composition	heat of fusion (measured) [kJ/mol]
V (bcc)	23.02
K2B4O7	104.5